Laboratory data

formula	superconducting temperature (measured) [K]
GeMo3 (Pm-3n, A15)	1.43
TbSr2Cu2.7Mo0.3O7 (P4/mmm, 123, maximum Tc; O7-delta)	80